Laboratory data

Measurements on Cs3Fe2Cl9 (α, relative to metallic iron, for Fe, 78 K) yield an isomer shift of 0.5 mm/s.
Measurements on FeF2 (relative to alpha-Fe, for Fe, 298 K) yield an isomer shift of 1.4 mm/s.
By experiment, one obtains for FeAs2 (löllingite, centre shift vs Fe, octahedral Fe2+, for Fe, 298 K) an isomer shift of 0.3 mm/s.
By experiment, one obtains for Y1.5Gd1.5Fe5O12 (Ia-3d, powder, garnet, against α-Fe at room temperature; octahedral (a) site, for Fe, 298 K) an isomer shift of 0.36 mm/s.